## (UO2)(SO4)(H2O)3.5 (orthorhombic Pca21)
Experimental results
unit cell: a = 11.227 Å, b = 6.79 Å, c = 21.186 Å

## UO3 (γ, monoclinic pseudo-tetragonal cell, gamma 90.34 deg)
Experimental results
unit cell: a = 6.89 Å, b = 6.89 Å, c = 19.94 Å

## As2S3 (orpiment, monoclinic)
Experimental results
unit cell: a = 11.49 Å, b = 9.59 Å, c = 4.25 Å

## Zn1.5NiTe0.5O4 (Fd-3m, spinel)
Experimental results
unit cell: a = 8.505 Å

## SiLi5N3 (E9_d)
Experimental results
unit cell: a = 9.436 Å

## HoTl (Pm-3m, CsCl type)
Experimental results
unit cell: a = 3.72 Å

## Bi(Zn0.5Ti0.5)O3 (P4mm, tetragonal perovskite, metastable, synthesised at 6 GPa, 298 K)
Experimental results
unit cell: a = 3.822 Å, c = 4.628 Å

## LiCrO2 (layered)
Experimental results
unit cell: a = 2.896 Å, c = 14.34 Å

## Mg41Nd5 (I4/m, Mg41Ce5 type)
Experimental results
unit cell: a = 14.76 Å

## HoCu4Al (P6/mmm, CaCu5 type)
Experimental results
unit cell: a = 5.047 Å, c = 4.148 Å

## Tl2Sn2S5
Experimental results
unit cell: a = 11.115 Å, b = 7.723 Å, c = 11.492 Å

## C60 (R-3m, 2D rhombohedral polymer)
Experimental results
unit cell: a = 9.22 Å, c = 24.6 Å

## ZnTe (F-43m, zincblende, 298 K)
Experimental results
unit cell: a = 6.082 Å

## Cs3HTi4O4(SiO4)3(H2O)4 (P-43m, powder, ivanyukite-Cs, cubic)
Experimental results
unit cell: a = 7.764 Å

## Ca4Al6O12(SO4) (yeelimite, cubic, cubic subcell; superstructures reported)
Experimental results
unit cell: a = 9.167 Å

## Ni3Ti (P63/mmc, D0_24)
Experimental results
unit cell: a = 5.101 Å, c = 8.307 Å

## Ru0.75Pt0.25O2 (P42/mnm, powder, rutile)
Experimental results
unit cell: a = 4.498 Å, c = 3.119 Å

## FeTe (NiAs type)
Experimental results
unit cell: a = 3.81 Å

## Nb3Au0.1Rh0.9 (Pm-3n, polycrystal, W3O type (cP8))
Experimental results
unit cell: a = 5.141 Å

## KTh2(PO4)3 (monoclinic)
Experimental results
unit cell: a = 17.57 Å, b = 6.86 Å, c = 8.14 Å

## Cu0.7Pb9.7Sb21.3S42 (zinkenite, hexagonal subcell)
Experimental results
unit cell: a = 22.122 Å, c = 4.321 Å

## HK5(Cu4O(B20O32(OH)8))(H2O)33
Experimental results
unit cell: a = 16.274 Å, b = 17.996 Å, c = 13.652 Å

## VRu (tetragonal, about 50 at.% Ru, quenched from 1200 C)
Experimental results
unit cell: a = 2.96 Å, c = 3.09 Å

## K2GeTe4 (monoclinic)
Experimental results
unit cell: a = 12.703 Å, b = 8.68 Å, c = 9.829 Å